Experimental results

By experiment, one obtains for PbS (polycrystal, cubic, 293 K) a bulk modulus of 62 GPa.